Values from experiment

Researchers measured Ba3Bi(PO4)3 (I-43d, powder, eulytite) and found that its unit cell is a = 10.517 Å.
Researchers measured Cr2B (I4/mcm, Fe2B type) and found that its unit cell is a = 5.18 Å, c = 4.31 Å.
Researchers measured KMnF3 (monoclinic, distorted perovskite, pseudocubic perovskite cell, 78 K) and found that its unit cell is b = 4.174 Å.
When TbOsB2 (orthorhombic LuRuB2 type) is measured, the unit cell is a = 5.885 Å, b = 5.309 Å, c = 6.392 Å.
When Na4B10O17(H2O)7 (ezcurrite, triclinic cell) is measured, the unit cell is a = 8.598 Å, b = 9.57 Å, c = 6.576 Å.
Researchers measured Nb1.8Ta0.2BN (solubility limit, x approximate) and found that its unit cell is a = 3.171 Å, b = 17.846 Å, c = 3.114 Å.
When Ca(NH2)2 (I41/amd, tetragonal) is measured, the unit cell is a = 5.147 Å, c = 10.294 Å.
When SbSeBr (orthorhombic, paraelectric) is measured, the unit cell is a = 8.3 Å, b = 10.2 Å, c = 4 Å.